SnSe₂ and ZnLa₂Se₄ have band gaps of 1.0 and 1.86 eV, respectively.